The energy gap of NiNb3S6 is 0 eV, as it is metallic.

Ni3Th7 is metallic, so its energy gap is 0 eV.

For MoNiP, the energy gap is zero.

How wide is the energy gap in nickel difluoride? It's 9.0 eV.

For UNi2Ga, the energy gap is zero.

Dinickel silicide (Ni2Si) is a metallic conductor, and has no energy gap.